[measured] TlSr2CaCu2O7 (approximate value): superconducting temperature = 50 K
[measured] RuSr2Gd1.5Ce0.5Cu2O10 (ceramic, onset, oxygen-deficient (10-delta), zero field): superconducting temperature = 37 K
[measured] LaNiAsO (undoped): superconducting temperature = 2.4 K
[measured] Ca3Rh4Sn13 (ternary stannide): superconducting temperature = 7.1 K
[measured] NbB (Cmcm, CrB type): superconducting temperature = 8.3 K
[measured] Ta5Mo25W15Re35Ru20 (tetragonal): superconducting temperature = 6.1 K
[measured] YbGa1.18Si0.82 (P6/mmm, polycrystal, AlB2 type, onset, 90% of resistivity at 3 K, zero field): superconducting temperature = 2.32 K
[measured] GeLaPt (tI12 (LaPtSi)): superconducting temperature = 3.53 K